Values from experiment

Task: give the experimental result for Si (amorphous, at 488 nm, 298 K).
Answer: refractive index 4.5

Q: What refractive index has been measured for Pb2U3P2O16(H2O)5 (at 589 nm, dumontite, single tabulated value)?
A: 1.9.

Q: What refractive index has been measured for C (Fd-3m, at 10000 nm, diamond, natural type IIa)?
A: 2.4.

Q: What refractive index has been measured for LiNbO3 (R3c, at 1064 nm, along c, 298 K)?
A: 2.2.

Q: What refractive index has been measured for SiO2 (at 124069 nm, quartz, along c)?
A: 2.2.

Task: give the experimental result for Si (infrared ATR crystal).
Answer: refractive index 3.5

Task: give the experimental result for (NH4)2Fe(SO4)2(H2O)6 (P21/c, at 589 nm, mohrite, greatest principal value).
Answer: refractive index 1.5

Task: give the experimental result for (NH4)H2PO4 (at 633 nm, in the basal plane).
Answer: refractive index 1.5

Task: give the experimental result for BaAl2Si3O10(H2O)4 (P21212, at 589 nm, edingtonite, orthorhombic, natural mineral, Böhlet Mine, least principal value).
Answer: refractive index 1.5

Q: What refractive index has been measured for Be3Al2Si6O18 (at 589 nm, beryl, least principal value)?
A: 1.6.

Q: What refractive index has been measured for Si (at 365 nm)?
A: 6.5.

Q: What refractive index has been measured for Al0.67Ga0.33As (at 1550 nm)?
A: 3.

Task: give the experimental result for SiO2 (amorphous, film, thermally grown oxide).
Answer: refractive index 1.5

Task: give the experimental result for YbF3 (film, at 600 nm).
Answer: refractive index 1.5

Task: give the experimental result for Pb5(VO4)3Cl (P63/m, at 589 nm, vanadinite, along c).
Answer: refractive index 2.3

Q: What refractive index has been measured for Er2OSiO4 (at 589 nm, least principal value)?
A: 1.8.